Reported measurements

TiO2 (P42/mnm, rutile) was studied experimentally, and its volume thermal expansion coefficient equals 32 10⁻⁶/K. LiBr (Fm-3m, B1, 195 to 273 K) was studied experimentally, and its volume thermal expansion coefficient equals 140 10⁻⁶/K.